Q: What transition pressure has been measured for InP (semiconductor to metal, bulk)?
A: 11 GPa.

Task: give the experimental result for Cd3As2 (tetragonal, to monoclinic, approximate, 298 K).
Answer: transition pressure 4 GPa

Q: What transition pressure has been measured for Dy (P63/mmc, polycrystal, hcp, to Sm-type, onset on compression, 298 K)?
A: 7 GPa.

Task: give the experimental result for NaNO2 (423 K).
Answer: transition pressure 1.6 GPa

Task: give the experimental result for PbS.
Answer: transition pressure 2.4 GPa

Q: What transition pressure has been measured for ZrW2O8 (P213, α, to orthorhombic γ phase)?
A: 0.21 GPa.

Q: What transition pressure has been measured for Hg (mC6, to hP2 (hcp, Mg type), 298 K)?
A: 37 GPa.

Task: give the experimental result for H2O (ice V, to ice VI, 260 K).
Answer: transition pressure 0.6 GPa

Task: give the experimental result for AlN (P63mc, wurtzite, to rock-salt (NaCl), on loading).
Answer: transition pressure 23 GPa

Task: give the experimental result for Yb (to cI2-W type (bcc), 298 K).
Answer: transition pressure 3.5 GPa

Task: give the experimental result for Si (I41/amd, beta-Sn, to Imma).
Answer: transition pressure 13 GPa

Q: What transition pressure has been measured for URu2Si2 (hidden order, to antiferromagnetic phase, electronic not structural, T to 0 K)?
A: 0.5 GPa.